| composition | refractive index, measured |
|---|---|
| Nb2O5 (film, conventional deposition, lower packing density) | 2.03 |
| CaF2 (Fm-3m, at 394.524 nm, fluorite, relative to vacuum, 291 K) | 1.4427 |
| Ca6Al2O9(H2O)33 (at 589 nm, along c) | 1.466 |
| Na2CO3(H2O)10 (at 589 nm, monoclinic, greatest principal value) | 1.44 |
| ZnS (F-43m, zincblende, red light) | 2.341 |
| PbCu(SO4)(OH)2 (at 589 nm, linarite, monoclinic, greatest principal value) | 1.859 |
| Cu (at 1000 nm, bulk copper) | 0.1471 |
| KNbO3 (at 532 nm, middle principal value) | 2.319 |